- NaI (along [111], 293 K): transverse speed of sound (lab-measured) 1.62 km/s
- TlSr2Ca0.5Pr0.5Cu2O7 (ceramic, 1212, corrected for porosity, 10 MHz, minor 1201 phase present, 80 K): transverse speed of sound (lab-measured) 2.03 km/s
- Al2O3 (α, quasi-shear, polarised along [010], along [100], 293 K): transverse speed of sound (lab-measured) 5.72 km/s
- MgO (isotropic average from single-crystal moduli, 300 K): transverse speed of sound (lab-measured) 6.06 km/s
- Zr: transverse speed of sound (lab-measured) 2.22 km/s
- Ag (isotropic): transverse speed of sound (lab-measured) 1.61 km/s
- GeO2 (P42/mnm, rutile, Hill average of single-crystal elastic constants, 293 K): transverse speed of sound (lab-measured) 4.902 km/s
- Na0.71Ca0.29Al1.29Si2.71O8 (plagioclase, displacement along [010], along [100]): transverse speed of sound (lab-measured) 3.6 km/s
- NaCl (Fm-3m, halite, along [100]): transverse speed of sound (lab-measured) 2.4 km/s
- Mg0.75Fe0.25Al2O4 (Fd-3m, spinel, Hill average from single-crystal constants): transverse speed of sound (lab-measured) 5.018 km/s
- Mg0.75Fe0.36Al1.90O4 (Fd-3m, spinel, displacement in (001) plane, along [001]): transverse speed of sound (lab-measured) 6.124 km/s
- Na (polarised along [1-10], along [110], 210 K): transverse speed of sound (lab-measured) 0.84 km/s
- C60 (fcc): transverse speed of sound (lab-measured) 2.1 km/s
- Mg2.16Fe0.51Ca0.33Al2Si3O12 (Ia-3d, polycrystal, garnet, Hill average from single-crystal data): transverse speed of sound (lab-measured) 4.86 km/s
- Pd77.5Cu6Si16.5 (amorphous, 298 K): transverse speed of sound (lab-measured) 1.797 km/s
- GaAs (300 K): transverse speed of sound (lab-measured) 3.35 km/s